Reported measurements

Experiment gives ZnO (298 K) a Vickers hardness of 2.3 GPa.
Experiments find that BAs has a Vickers hardness of 22 GPa.
Experiments find that MoSi2 (I4/mmm, polycrystal, C11b, hot-pressed at 1600 C, grain size 15.3 um) has a Vickers hardness of 9.9 GPa.
Experiments find that Nb2AlC (polycrystal, 211 MAX phase, load 10 N, grain size 14 um) has a Vickers hardness of 6.5 GPa.
Experiment gives Ti (hcp) a Vickers hardness of 0.97 GPa.
Experiments find that SiC (ceramic, 1.65 wt% Al additive, hot pressed 2100 C, mixed polytypes) has a Vickers hardness of 22 GPa.
Experiments find that Au has a Vickers hardness of 0.22 GPa.
Experiments find that CuAl (polycrystal, η, 49 N load) has a Vickers hardness of 6.1 GPa.
Experiments find that SiC (ceramic, HIP-sintered with 0.5 mass% B4C) has a Vickers hardness of 30 GPa.
Experiment gives TiN (polycrystal, nanocrystalline, grain size 50-80 nm, load 0.3 N, pore-free value, N-deficient with C and O impurities) a Vickers hardness of 26 GPa.
Experiment gives TiC (298 K) a Vickers hardness of 28 GPa.
Experiment gives LaPO4 (P21/c, monazite, approximate) a Vickers hardness of 6 GPa.
Experiments find that Cr2AlC (polycrystal, 95% dense, 35 um grains) has a Vickers hardness of 3.5 GPa.
Experiments find that Cu (annealed) has a Vickers hardness of 0.25 GPa.
Experiment gives GaAs ((111) face, undoped, load 50 gf, 298 K) a Vickers hardness of 7 GPa.
Experiment gives Zn (polycrystal, nanocrystalline, maximum at 11.4 nm grain size, 300 K) a Vickers hardness of 1.1 GPa.